Reported measurements

LaSn3 | measured | melting point 1410 K
WCl6 (gamma) | measured | melting point 555 K
AsH3 | measured | melting point 156.9 K
CsBr (cubic) | measured | melting point 909 K
NaAlSi3O8 | measured | melting point 1391 K
Ag (fcc) | measured | melting point 1233 K
CsNbCl6 | measured | melting point 801 K
MnSe (cubic) | measured | melting point 1780 K